Experimental results

Mg2Ge (Fm-3m, CaF2 type, lowest conduction subband at X) was studied experimentally, and its electron mass equals 0.18 m_e.

CdS (along c) was studied experimentally, and its electron mass equals 0.2 m_e.

As measured, GaP (camel's back minimum near X, strongly nonparabolic, longitudinal) is found to have an electron mass of 7.25 m_e.

GaSb (F-43m, zincblende, 4.2 K) was studied experimentally, and its electron mass equals 0.042 m_e.

As measured, Hg0.9Cd0.1Te (2.7e+17 carriers per cm³, at Fermi level, degenerate n-type, 300 K) is found to have an electron mass of 0.022 m_e.

Si (Fd-3m, diamond, density-of-states, 4 K) was studied experimentally, and its electron mass equals 1 m_e.

Hg0.8025Cd0.1975Te (6.6e+15 carriers per cm³, at Fermi level, degenerate n-type, 4.2 K) was studied experimentally, and its electron mass equals 0.0091 m_e.

As measured, Ge (1.1e+19 carriers per cm³, n-type, Sb-doped, cyclotron mass at Fermi level, transverse, 1.6 to 35 K) is found to have an electron mass of 0.083 m_e.